Laboratory data

- Tl2Ca2Ba2Cu3O10 (I4/mmm): unit cell (lab-measured) a = 3.85 Å, c = 35.9 Å
- PrFeO3 (orthorhombic perovskite (GdFeO3 type), 8 K): unit cell (lab-measured) a = 5.486 Å, b = 5.591 Å, c = 7.783 Å
- Sn8.65Pb0.35Bi4Se15 (monoclinic): unit cell (lab-measured) a = 13.872 Å, b = 4.202 Å, c = 26.855 Å
- NbP (NbAs type): unit cell (lab-measured) a = 3.33 Å, c = 11.38 Å
- Mo5Ru3 (P42/mnm, sigma, composition approximate, around 60 at.% Mo): unit cell (lab-measured) a = 9.54 Å, c = 4.95 Å
- RuAsTe (arsenopyrite type, 298 K): unit cell (lab-measured) a = 6.361 Å
- AgLu (Pm-3m, CsCl type, 298 K): unit cell (lab-measured) a = 3.54 Å
- CsCuCl3 (α, hexagonal perovskite, 466 K): unit cell (lab-measured) a = 7.245 Å, c = 6.15 Å
- KCr(SO4)2(H2O)12 (Pa-3, H4_13 (alum)): unit cell (lab-measured) a = 12.13 Å
- AuTe2Br (orthorhombic): unit cell (lab-measured) a = 8.946 Å, b = 4.038 Å, c = 12.389 Å
- Er2(SO4)3 (orthorhombic): unit cell (lab-measured) a = 12.442 Å, b = 9.001 Å, c = 9.837 Å
- Mo6Se8 (R-3): unit cell (lab-measured) a = 9.54 Å, c = 11.21 Å
- MoP (P-6m2, WC type): unit cell (lab-measured) a = 3.23 Å, c = 3.207 Å
- Fe3C (epsilon, h.c.p., metastable precipitate in tempered martensite): unit cell (lab-measured) a = 2.73 Å, c = 4.33 Å
- CeInAu (P-62m, powder, Fe2P type): unit cell (lab-measured) c = 4.256 Å
- Pd4.8P (powder): unit cell (lab-measured) a = 5.006 Å, b = 7.608 Å, c = 8.42 Å